| compound | unit cell, measured |
|---|---|
| ZrZn2 (Fd-3m, MgCu2 type) | a = 7.381 Å |
| Li3NbO4 (powder, cubic) | a = 8.433 Å |